Values from experiment

[lab-measured] GaAs (approximate, contact not annealed, with Al): Schottky barrier for electrons = 0.7 eV
[lab-measured] Si ((111) face, n-type, thick Al layer on cleaved 2x1 surface, with Al): Schottky barrier for electrons = 0.69 eV